Measured properties

- Fe1.3Sn: Curie temperature (experimental) 676 K
- MnV2O4 (tetragonal spinel): Curie temperature (experimental) 56 K
- Fe56Ni44: Curie temperature (experimental) 713 K
- Ni3Al (Pm-3m, L1_2, approximate value, doped with 0.2 at.% B): Curie temperature (experimental) 50 K
- MnNiSi (powder, orthorhombic Co2P type): Curie temperature (experimental) 622 K
- NdN (Fm-3m, NaCl type): Curie temperature (experimental) 32 K
- Cu0.56Ni0.44: Curie temperature (experimental) 4.2 K
- EuS0.988Cl0.012 (Fm-3m, rock-salt): Curie temperature (experimental) 54 K
- Mn0.57Ge0.43 (amorphous, film): Curie temperature (experimental) 213 K
- GdFe10W2 (I4/mmm, ThMn12 type): Curie temperature (experimental) 569 K
- Fe0.75Pt0.25 (degree of order 0.70): Curie temperature (experimental) 386 K
- U2N3 (β): Curie temperature (experimental) 186 K
- Co (approximate value): Curie temperature (experimental) 1390 K
- Y1.15Gd0.99Yb0.86Ga0.84Fe4.16O12 (film, garnet): Curie temperature (experimental) 438 K
- CsFeF3: Curie temperature (experimental) 60 K
- HoCo12B6: Curie temperature (experimental) 147 K